Measurements on Mg0.5Mn0.5Fe2O4 (first of two superimposed spectra, for Fe, 293 K) yield a hyperfine field of 47.5 T.
By experiment, one obtains for Au4Mn (for Au, 4.2 K) a hyperfine field of 84.7 T.
By experiment, one obtains for GdCo11.8Fe0.2B6 (18g site, for Fe, 4.2 K) a hyperfine field of 7.5 T.
Measurements on Y3Fe5O12 (garnet, tetrahedral A site, for Fe, 0 K) yield a hyperfine field of 47.8 T.